Reported measurements

Br2(H2O)10 (solid) by measurement -> density 1.49 g/cm³
Si3N4 (P63/m, β, theoretical density from lattice constants) by measurement -> density 3.187 g/cm³
SiO2 (C2/c, coesite) by measurement -> density 2.921 g/cm³
Pb3(SeO3)Cl4(H2O) (orlandiite, calculated from X-ray cell) by measurement -> density 5.66 g/cm³
Au0.5758Ni0.4242 (296.5 K) by measurement -> density 15.712 g/cm³
MgBaF4 (orthorhombic, X-ray density, 293 K) by measurement -> density 4.539 g/cm³
Ca3Fe2(SiO4)3 (andradite, natural gem, from specific gravity) by measurement -> density 3.84 g/cm³
La (Fm-3m, β, fcc, 598 K) by measurement -> density 6.187 g/cm³